Values from experiment

| formula | unit cell, experimental |
|---|---|
| Be2SiO4 (R-3, phenakite) | a = 12.45 Å, c = 8.23 Å |
| Be (α) | a = 2.287 Å, c = 3.583 Å |
| I2O5 | a = 11.036 Å, b = 5.063 Å, c = 8.135 Å |
| CdI2 (α, C6) | a = 4.24 Å, c = 6.835 Å |
| LuFe10Si2 (I4/mmm, ThMn12 type) | a = 8.37 Å, c = 4.74 Å |
| Cu3Au (disordered) | a = 3.743 Å |
| HoIn3 (Pm-3m, ordered Cu3Au type) | a = 4.57 Å |
| Sr(Sr0.5W0.5)O3 (Fm-3m, (NH4)3FeF6 type) | a = 8.2 Å |
| La1.54Sr0.46Ga3O7.27 (P-421m, tetragonal) | a = 8.056 Å, c = 5.333 Å |
| TaN0.43 (P-31m, powder, β-Ta2N) | a = 5.285 Å, c = 4.919 Å |
| ZrSiO4 (zircon) | a = 6.58 Å, c = 5.93 Å |
| Pb4Sb6S13 (robinsonite, monoclinic) | b = 3.976 Å |
| TiRh (monoclinic, unique angle is gamma, 298 K) | a = 4.178 Å, b = 4.185 Å, c = 3.371 Å |
| FeSe (polycrystal, orthorhombic Cmma, 7 K) | a = 5.325 Å, b = 5.309 Å, c = 5.479 Å |
| Gd2Ni7 (P63/mmc, powder, Ce2Ni7 type) | a = 4.953 Å, c = 24.21 Å |
| MnSiO3 (rhodonite) | a = 7.66 Å, b = 12.27 Å, c = 6.68 Å |
| Tm5Co6Sn18 (I41/acd, Sn1-xErxEr4Rh6Sn18 type) | a = 13.519 Å, c = 26.976 Å |
| CoY2Co2Ge3O12 (Ia-3d, garnet) | a = 12.3 Å |
| Pd5As2 (polycrystal) | a = 7.32 Å |
| Ca (Im-3m, γ (bcc), phase stable above 1010 K) | a = 4.48 Å |
| Ta2C (P-3m1, powder, anti-CdI2 type) | a = 3.104 Å, c = 4.939 Å |
| NaBiS2 (Fm-3m, rock-salt) | a = 5.75 Å |
| Sc(OH)(NO3)2(H2O)3 (triclinic) | a = 8.33 Å, b = 7.91 Å, c = 7.79 Å |
| FeOOH (goethite (α), Pnma setting) | a = 9.956 Å, b = 3.022 Å, c = 4.608 Å |
| Ba0.67Sn2.66Sc1.34O8 (hollandite, monoclinic, unique axis c) | a = 10.694 Å, b = 10.231 Å, c = 3.193 Å |
| Na3MnF6 (powder, monoclinic, cryolite type) | c = 8.1 Å |
| HoH2 (fcc) | a = 5.165 Å |
| PbBiCu6O4(SeO3)4(OH)(H2O) (favreauite, tetragonal) | a = 9.86 Å, c = 9.7 Å |
| Bi2WO6 (russellite) | a = 5.42 Å |
| TiS2 (P-3m1, C6, Ti1+xS2, x near 0, 298 K) | a = 3.407 Å, c = 5.695 Å |
| Fe2(OH)3Br (botallackite type) | a = 5.747 Å, b = 6.566 Å, c = 5.881 Å |
| Ni2PSn (Ni2PSn type) | a = 12.823 Å |